Values from experiment

Experiments find that ErBO3 (at 589 nm, middle principal value) has a refractive index of 1.816.
Experiment gives Ca5(PO4)3F (at 589 nm, fluorapatite, synthetic) a refractive index of 1.633.